formula	heat capacity (lab-measured) [cal/(mol K)]
Al (298 K)	5.802
CeBr3 (298 K)	24.308
Ca3SiO5 (298 K)	41.01
BaCl2(H2O)2 (constant value given for the range, 273 to 307 K)	37.3